Laboratory data

formula, source, Schottky barrier for electrons [eV]
"ZnO ((000-1) face, chemically cleaned, air-exposed, with Au)", measured, 0.69
"SiC (P63mc, 4H, effective barrier, inhomogeneous contact, unannealed, with Ni, 40 to 300 K)", measured, 0.91
"SiO2 (amorphous, film, with Cu)", measured, 3.8
"SiC (F-43m, 3C, as-deposited contact, with Pt)", measured, 0.95
"GaAs ((100) face, MBE c(2x8) surface, with Al)", measured, 0.76
"Si (1e+15 carriers per cm³, n-type, no sputter cleaning before Nb deposition, with Nb)", measured, 0.6
"Be0.02Mg0.26Zn0.72O (film, apparent barrier, highest of several diodes, ideality factor 1.22, oxygen-plasma-treated surface, on ZnO heterostructure, with Ag, 298 K)", measured, 1.1
"GaAs (n-type, electron beam evaporated metal, with Ru)", measured, 0.98
"ZnO ((000-1) face, chemically cleaned, air-exposed, highest value, ideality factor 1.06, with Ag)", measured, 0.97
"In0.53Ga0.47As (typical value, lattice-matched to InP, with Ni)", measured, 0.2
"SrTiO3 (Nb-doped, n-type, with La0.6Sr0.4MnO3)", measured, 1.2
"ZnO (film, with Ru)", measured, 0.76
"Ge ((100) face, apparent barrier, ideality factor 1.49, Ge-rich interlayer at contact, with NiGe)", measured, 0.5
"SiC (P63mc, 6H, n-type, primary barrier, before anneal, with Ni)", measured, 1
"Si ((111) face, n-type, vacuum-cleaved surface, with Au)", measured, 0.82
"Si ((111) face, n-type, not corrected for image-force lowering, with Pd)", measured, 0.71
"Si (n-type, highest reported value, with Cr, 300 K)", measured, 0.6
"GaAs ((100) face, n-type, 5 A Se interlayer, with Pd)", measured, 0.93
"ZnO (film, N-doped, Zn-polar, grown at 300 C, with Au)", measured, 0.66
"Si ((001) face, n-type, not corrected for image-force lowering, with Au)", measured, 0.79
"Al0.48In0.52As (film, n-type, nominally undoped MOVPE layer, with Pt)", measured, 0.76
"ZnO (film, organic solvent cleaned, ideality factor 1.7, with Pd)", measured, 0.63
"Si (n-type, amorphous alloy contact, annealed 350 C 16 h, with Nb47Ni53)", measured, 0.54
"SiC (6H, n-type, Si face, with Mn, 300 K)", measured, 0.79